Values from experiment

Experiment gives SiO2 (low-quartz) a unit cell of a = 4.913 Å, c = 5.405 Å.

Experiments find that Tl9Sn1Te6 (powder, tetragonal, 298 K) has a unit cell of a = 8.793 Å, c = 13.005 Å.

Experiment gives Pu3S4 (I-43d, cubic, Th3P4 type) a unit cell of a = 8.4 Å.

Experiment gives Ti3Mn2O8 (ordered spinel) a unit cell of a = 8.48 Å.

Experiments find that TbRh4B4 (P42/nmc, CeCo4B4 type) has a unit cell of a = 5.303 Å, c = 7.404 Å.

Experiments find that Mo15Se19 (P63/m, α) has a unit cell of a = 9.45 Å, c = 19.6 Å.

Experiment gives TiO2 (P42/mnm, rutile) a unit cell of a = 4.585 Å, c = 2.953 Å.

Experiments find that Cr3Ge (Pm-3n, A15) has a unit cell of a = 4.625 Å.

Experiments find that Cu4O3 (I41/amd, paramelaconite) has a unit cell of a = 5.837 Å, c = 9.932 Å.

Experiments find that KInTe2 (I4/mcm) has a unit cell of a = 8.52 Å, c = 7.39 Å.

Experiments find that ScSbNi (F-43m, MgAgAs type (half-Heusler)) has a unit cell of a = 6.065 Å.

Experiments find that YFe2O4 (polycrystal, rhombohedral, stoichiometric, hexagonal axes, 290 K) has a unit cell of a = 3.513 Å, c = 24.779 Å.